Measured properties

- Tb (293 K): density (experimental) 8.228 g/cm³
- Gd (α, 293 K): density (experimental) 7.895 g/cm³
- Ba0.9La0.12TiO3.08 (powder, perovskite, La-doped, cation-deficient): density (experimental) 5.99 g/cm³
- Na2SO4 (Fddd, thenardite): density (experimental) 2.67 g/cm³
- AgMnO4 (monoclinic): density (experimental) 4.49 g/cm³
- Pb3O4 (powder, red lead pigment, specific gravity): density (experimental) 8.8 g/cm³
- Ca3Fe2Si3O12 (Ia-3d, andradite (garnet), printed as specific gravity): density (experimental) 3.86 g/cm³
- Cu(NH3)4SO4(H2O) (orthorhombic, 298 K): density (experimental) 1.79 g/cm³
- Li2SiO3 (orthorhombic): density (experimental) 2.48 g/cm³
- Cu50Zr50 (amorphous, melt-spun metallic glass ribbon): density (experimental) 7.3 g/cm³
- Cd (298 K): density (experimental) 8.69 g/cm³
- Ca5Si6O16(OH)2(H2O)7 (Cc, 14 Å tobermorite, plombièrite-2M (MDO2), c-unique monoclinic cell, gamma 123.25 deg): density (experimental) 2.228 g/cm³